formula	density (experimental) [g/cm³]
K2Si2O5 (orthorhombic, 298 K)	2.5